As measured, Al (along [111]) is found to have a Young's modulus of 75.511 GPa.